Values from experiment

Experiment gives CoAs0.1S1.9 (approximate) a Curie temperature of 90 K.
Experiment gives Ba2Fe30O46 (X-type hexaferrite) a Curie temperature of 786 K.
Experiment gives LaFe10.96Co0.97Si1.07 (approximate) a Curie temperature of 289 K.
Experiment gives Sc3In (from initial susceptibility) a Curie temperature of 6.1 K.
Experiments find that Co1.6Ni0.4VO4 (Fd-3m, spinel) has a Curie temperature of 170 K.
Experiment gives Fe2VO4 (Fd-3m, spinel) a Curie temperature of 458 K.
Experiment gives UCoGe a Curie temperature of 2.8 K.
Experiment gives FeRh (ordered body-centred cubic) a Curie temperature of 675 K.
Experiment gives LaMn1.9Fe0.1Si2 (I4/mmm, ThCr2Si2 type) a Curie temperature of 285 K.
Experiment gives Fe3GeTe2 (monolayer) a Curie temperature of 20 K.
Experiments find that Ge0.48Mn0.52 (amorphous, film) has a Curie temperature of 220 K.
Experiment gives YTiO3 (perovskite, approximate) a Curie temperature of 27 K.